- KBiS2 (Fm-3m, disordered NaCl type): unit cell (experimental) a = 6.04 Å